Laboratory data

composition, source, Curie-Weiss temperature [K]
"Ce (P63/mmc, β (dhcp), polycrystal or directional average)", experimental, -41
"GdRu4P12 (Im-3, filled skutterudite, positive although order is antiferromagnetic)", experimental, 23
"Li0.6CoO2 (Curie-Weiss fit with constant term; weak Curie term, possibly impurity)", experimental, -3.8
"Mn0.02Au0.98 (approximate, spin-glass alloy)", experimental, -1